[measured] AlO(OH) (Pnma, diaspore, X-ray density, 298 K): density = 3.378 g/cm³
[measured] Sr (distilled metal): density = 2.63 g/cm³
[measured] Eu2Si2O7 (powder, type F (triclinic), 293 K): density = 5.3 g/cm³
[measured] CoB (Pnma, B27): density = 7.32 g/cm³
[measured] LiCa4(BN2)3 (cubic): density = 2.626 g/cm³
[measured] AgNO3 (293 to 298 K): density = 4.3 g/cm³
[measured] LiMoO2AsO4 (Pna21, directly measured density): density = 4.35 g/cm³
[measured] CrO3: density = 2.74 g/cm³
[measured] Li2SnO3 (C2/c, β, X-ray density): density = 4.98 g/cm³
[measured] Cu2O (Pn-3m, cuprite, calculated from X-ray cell): density = 6.1 g/cm³
[measured] KLi2AlSi4O10F2 (C2/m, polylithionite-1M, calculated from X-ray cell): density = 2.823 g/cm³
[measured] U (initial density of shock-test sample): density = 18.95 g/cm³
[measured] AlSb (953 K): density = 4.219 g/cm³
[measured] CaO (lime, periclase group): density = 3.345 g/cm³
[measured] Ca5(PO4)3F: density = 3.201 g/cm³
[measured] Zn (hcp, 293 K): density = 7.14 g/cm³
[measured] TiOCl2 (powder, cubic): density = 2.45 g/cm³
[measured] Al2O3 (polycrystal, Nextel 610 alumina fiber): density = 3.9 g/cm³
[measured] GaCl2 (orthorhombic, 298 K): density = 2.74 g/cm³
[measured] MoOCl2 (monoclinic): density = 3.9 g/cm³
[measured] Pb (specific gravity relative to water): density = 11.34 g/cm³
[measured] Sm2(Zr0.8Ce0.2)2O7 (ceramic, defect fluorite, theoretical density from XRD cell): density = 6.6528 g/cm³
[measured] Pd2As (P2/m, palladoarsenide, calculated from X-ray cell): density = 10.42 g/cm³
[measured] ZrSi2 (Cmcm, C49, calculated from X-ray cell): density = 4.91 g/cm³